Lithium aluminum nitride is a wide-gap material. Its forbidden gap is around 4.4 eV. Zr₃Al is a metal, with no forbidden gap. For URu₂Al₁₀, the forbidden gap is zero. Mn₃AlN has no forbidden gap: it is a metal.